Table 5. Band gap of some solids
Material	E_g (eV)
SrIr2	0
SrAl12O19	7.6